## TiO2 (P42/mnm, rutile, Eu, LO)
Experimental results
highest zone-centre phonon: 831 cm⁻¹

## Co3O4 (spinel, A1g, highest of the five Raman-active modes, 312 K)
Experimental results
highest zone-centre phonon: 691 cm⁻¹

## Fe3O4 (magnetite, low-temperature phase, a1g Raman mode, below Verwey transition, 77 K)
Experimental results
highest zone-centre phonon: 680 cm⁻¹

## CaF2 (Fm-3m, fluorite, F1u LO mode)
Experimental results
highest zone-centre phonon: 482 cm⁻¹

## InN (P63mc, film, wurtzite, E1(LO), heteroepitaxial, residual stress)
Experimental results
highest zone-centre phonon: 593 cm⁻¹

## AgGaSe2 (I-42d, chalcopyrite, LO, Γ5 symmetry, 298 K)
Experimental results
highest zone-centre phonon: 274 cm⁻¹

## MoS2 (2H, A2u infrared-active mode, oscillator fit; highest of the optically active modes, along c, 298 K)
Experimental results
highest zone-centre phonon: 470 cm⁻¹

## Ge (298 K)
Experimental results
highest zone-centre phonon: 300.7 cm⁻¹

## Ta4AlC3 (α, highest Raman-active mode, E1g)
Experimental results
highest zone-centre phonon: 685 cm⁻¹

## SnO2 (P42/mnm, rutile, B2g mode)
Experimental results
highest zone-centre phonon: 777 cm⁻¹

## AgGaS2 (I-42d, chalcopyrite, B2 LO mode)
Experimental results
highest zone-centre phonon: 400 cm⁻¹

## ZnO (P63mc, wurtzite, E1 LO, 298 K)
Experimental results
highest zone-centre phonon: 586 cm⁻¹

## GaSe (P-6m2, ε, A1' mode, 298 K)
Experimental results
highest zone-centre phonon: 307.8 cm⁻¹

## NaPt3O4 (Pm-3n, Eg, highest of Raman-active modes only)
Experimental results
highest zone-centre phonon: 688 cm⁻¹

## GaN (P63mc, wurtzite, E1 LO, 300 K)
Experimental results
highest zone-centre phonon: 741 cm⁻¹